Values from experiment

By experiment, one obtains for Fe2(SO4)3 (P21/c, powder, monoclinic, average for Fe(2) site, for Fe-O, 4.2 K) a bond length of 1.976 Å.
By experiment, one obtains for ReO2 (monoclinic, shorter of two alternating metal-metal distances along chain, for Re-Re) a bond length of 2.5 Å.
By experiment, one obtains for Mg28Ge10O48 (Pbam, Mg(3)-O(3), for Mg-O) a bond length of 2.103 Å.
Measurements on Cd3(P3O9)2(H2O)10 (P21/c, mean over one 6-coordinate Cd site, for Cd-O) yield a bond length of 2.27 Å.